Reported measurements

Experiments find that CuFeS2 (I-42d, chalcopyrite, from specific gravity) has a density of 4.3 g/cm³.

Experiment gives CaCe(CO3)2F (C2/c, synchysite) a density of 4 g/cm³.

Experiment gives Sc a density of 3 g/cm³.

Experiment gives Hg (rhombohedral) a density of 14 g/cm³.